Measured properties

formula, source, bond length [Å]
"CuTe (vulcanite, for Cu-Cu)", measured, 2.64
"Ca3Co1.8Bi0.2O6 (R-3c, polycrystal, K4CdCl6 type, intra-chain Co1-Co2 distance, for Co-Co, 298 K)", measured, 2.598
"Bi(OH)CrO4 (orthorhombic, mean over nearest 5 or 6 O, for Bi-O)", measured, 2.38
"K2Mo8O16 (Mo(1)-O(2), regular clusters, for Mo-O)", measured, 2.043
CoO (for Co-O), measured, 2.13
"OsSi2 (Cmce, OsSi2 type, for Os-Si, 298 K)", measured, 2.439
"I2 (Cmce, orthorhombic, intramolecular distance in the crystal, for I-I)", measured, 2.715
"KCuCl3 (distorted NH4CdCl3 type, 4 short bonds of distorted octahedron, for Cu-Cl)", measured, 2.29
"Bi3Mn4O12(NO3) (P3, powder, Mn(4)-O(3), for Mn-O)", measured, 1.86
"VO(PO4) (α_II, short vanadyl V=O bond along the octahedron axis, for V-O)", measured, 1.58
"Fe2Mo6S8 (P-1, triclinic, mean intracluster distance, for Mo-Mo)", measured, 2.68
"CaCu5 (P6/mmm, CaCu5 type, for Ca-Cu)", measured, 2.94
"UO2(NO3)2(H2O)6 (water 1, H1, for O-H)", measured, 0.97
"NaCl (rock salt, for Na-Cl)", measured, 2.81
"CdSe (P63mc, wurtzite, average over the four bonds, for Cd-Se)", measured, 2.63
"La1.4Sr1.6Mn2O7 (polycrystal, apical Mn-O(1), shared between layers, for Mn-O, 298 K)", measured, 1.953
"Mg2NF (I41/amd, powder, tetragonal, for Mg-F)", measured, 2.121
"Sb (rhombohedral, for Sb-Sb, 298 K)", measured, 2.9
"NbSe3 (P21/m, NbSe3 type, monoclinic, Nb II-Se(6), prism base, for Nb-Se)", measured, 2.645
"Rb2Cu(SO4)2(H2O)6 (Tutton salt, Cu-O(8), long axial bond, for Cu-O, 298 K)", measured, 2.307
"Al2Si2O5(OH)4 (nacrite, mean of tetrahedron, site Si2, for Si-O)", measured, 1.62
"CeB6 (Pm-3m, CaB6 type, for Ce-B)", measured, 3.036
"CdS (same value given for zincblende and wurtzite forms, for Cd-S)", measured, 2.53
"H3PO4 (P21/c, monoclinic, to O(II), for P-O, 298 K)", measured, 1.577